## Ti (hcp, 298 K)
Experimental results
standard entropy: 30.759 J/(mol K)

## C (P63/mmc, graphite, 298 K)
Experimental results
standard entropy: 5.732 J/(mol K)

## RbClO3 (298 K)
Experimental results
standard entropy: 152 J/(mol K)

## Pb2O3 (298.15 K)
Experimental results
standard entropy: 152 J/(mol K)

## KF (298 K)
Experimental results
standard entropy: 66.57 J/(mol K)

## Zr (hcp, 298 K)
Experimental results
standard entropy: 38.9 J/(mol K)

## KOH (α, 298.15 K)
Experimental results
standard entropy: 78.907 J/(mol K)

## ThS (298 K)
Experimental results
standard entropy: 70.6 J/(mol K)

## BeO (α, 298 K)
Experimental results
standard entropy: 13.77 J/(mol K)

## MgCO3 (298 K)
Experimental results
standard entropy: 65.7 J/(mol K)

## Ca (fcc, 298 K)
Experimental results
standard entropy: 41.6 J/(mol K)

## HgI2 (red)
Experimental results
standard entropy: 181.17 J/(mol K)

## V (Im-3m, bcc, 298.15 K)
Experimental results
standard entropy: 28.91 J/(mol K)

## Ca4Al2(SO4)(OH)12(H2O)8 (AFm, 298 K)
Experimental results
standard entropy: 960.9 J/(mol K)

## SrMoO4 (298 K)
Experimental results
standard entropy: 128.9 J/(mol K)

## TiBr4 (298 K)
Experimental results
standard entropy: 241 J/(mol K)

## CaSO4(H2O)2
Experimental results
standard entropy: 193.8 J/(mol K)

## CaCO3 (calcite, 298.15 K)
Experimental results
standard entropy: 92.68 J/(mol K)

## CsOH (α, 298 K)
Experimental results
standard entropy: 98.7 J/(mol K)

## CuI (298.15 K)
Experimental results
standard entropy: 96.4 J/(mol K)

## CaMgSiO4 (monticellite, 298.15 K)
Experimental results
standard entropy: 110.46 J/(mol K)

## Fe3O4 (Fd-3m, magnetite, 298 K)
Experimental results
standard entropy: 145.3 J/(mol K)

## Y (α, 298 K)
Experimental results
standard entropy: 44.43 J/(mol K)

## TiBr4 (298 K)
Experimental results
standard entropy: 244 J/(mol K)